compound, source, transition pressure [GPa]
"SnBr4 (to amorphous, approximate)", experimental, 12
"Bi (II, to Bi III, 298 K)", experimental, 2.7
"LiIn (Fd-3m, NaTl type, to CsCl type, 298 K)", experimental, 11
"Ho (P63/mmc, hP4-La type, to cF4-Cu type, 298 K)", experimental, 54
"NH4HSO4 (I, to III, 403 K)", experimental, 0.18
CsI (to metallic state), experimental, 110
"P (black, A17, to rhombohedral A7)", experimental, 4.2
"P (Cmce, black phosphorus, orthorhombic, to semimetallic rhombohedral structure)", experimental, 5.5
"Ge (hP1 (BiIn type), to oC16 (Si type), 298 K)", experimental, 102
"RbBr (fcc, to sc structure, onset of transformation (ends at 5050 bar))", experimental, 0.45
"CaCO3 (CaCO3-III, to CaCO3-VI, 298 K)", experimental, 15
"GaP (semiconductor to metallic phase, 298 K)", experimental, 23